## Fe0.25NbS2 (relative to Fe metal, for Fe, 78 K)
Lab-measured results
isomer shift: 0.75 mm/s

## Fe3.2N (ε, against α-iron; Fe with two N neighbours, for Fe, 295 K)
Lab-measured results
isomer shift: 0.33 mm/s

## Eu3O4 (Eu2+ site, above Néel temperature, against Eu2O3, for Eu)
Lab-measured results
isomer shift: -12.5 mm/s

## Y2BaZnO5 (powder, against alpha-Fe; dilute Fe dopant, signal of 51% area, for Fe)
Lab-measured results
isomer shift: 0.16 mm/s